Laboratory data

- Zn (mean over the range, 273 to 373 K): heat capacity (measured) 25.4 J/(mol K)
- Mo3Si (298 K): heat capacity (measured) 93 J/(mol K)
- UO2(NO3)2(H2O)3 (298.15 K): heat capacity (measured) 320.1 J/(mol K)
- NH4B5O8(H2O)4 (301.2 K): heat capacity (measured) 359.4 J/(mol K)
- Zn (hexagonal): heat capacity (measured) 25.1 J/(mol K)
- Ir (mean over 0-100 C, 273 to 373 K): heat capacity (measured) 25 J/(mol K)
- Ag2S (orthorhombic, 298 K): heat capacity (measured) 76.53 J/(mol K)
- MoSi2 (I4/mmm, C11b): heat capacity (measured) 66.6 J/(mol K)
- Sn (mean over range, 273 to 373 K): heat capacity (measured) 27.8 J/(mol K)
- Cs (300 K): heat capacity (measured) 31.5 J/(mol K)
- Li (291 K): heat capacity (measured) 27.3 J/(mol K)
- Na2CO3 (constant value over the range, 288 to 371 K): heat capacity (measured) 121 J/(mol K)
- UO2 (305 K): heat capacity (measured) 64.2 J/(mol K)
- Zn (commercial purity, 298 K): heat capacity (measured) 25.8 J/(mol K)
- Li2SO4 (298.15 K): heat capacity (measured) 120.96 J/(mol K)
- HfC: heat capacity (measured) 38.2 J/(mol K)